Experiments find that KI (for Xe, 420 to 770 K) has a diffusion prefactor D0 of 1.5 cm²/s.
Experiments find that U (γ, chemical diffusion, dilute Ba, for Ba, 1123 to 1313 K) has a diffusion prefactor D0 of 0.11 cm²/s.
Experiment gives Si (interstitial solute, for Au) a diffusion prefactor D0 of 0.00024 cm²/s.
Experiment gives Fe (Fm-3m, γ, for C) a diffusion prefactor D0 of 0.74 cm²/s.
Experiments find that SiO2 (amorphous, vacancy mechanism, for O) has a diffusion prefactor D0 of 0.00012 cm²/s.
Experiments find that Ni0.87Cu0.13 (for Ni, 1327 to 1633 K) has a diffusion prefactor D0 of 35 cm²/s.
Experiment gives Ag (polycrystal, for Sb, 1053 to 1223 K) a diffusion prefactor D0 of 0.23 cm²/s.
Experiment gives GaAs (F-43m, zincblende, effective coefficient, decreases with increasing temperature, for Tm) a diffusion prefactor D0 of 2.3e-16 cm²/s.
Experiments find that Fe (γ, for H) has a diffusion prefactor D0 of 0.011 cm²/s.
Experiments find that Ti0.811Nb0.189 (intrinsic diffusion coefficient, for Nb) has a diffusion prefactor D0 of 0.0022 cm²/s.
Experiment gives Si (intrinsic, via donor (positively charged) point defects, for B) a diffusion prefactor D0 of 0.76 cm²/s.
Experiment gives Ti (polycrystal, β, first term (A1) of two-exponential fit, for Fe, 1193 to 1923 K) a diffusion prefactor D0 of 2.7 cm²/s.
Experiment gives Fe (for N, 748 to 898 K) a diffusion prefactor D0 of 0.005 cm²/s.
Experiments find that Si (interstitial diffusion, for Fe, 1373 to 1623 K) has a diffusion prefactor D0 of 0.0062 cm²/s.
Experiments find that Co (α, chemical diffusion, 5 atm H2, for H, 673 to 823 K) has a diffusion prefactor D0 of 0.0083 cm²/s.
Experiment gives V (low hydrogen concentration, for D) a diffusion prefactor D0 of 0.00038 cm²/s.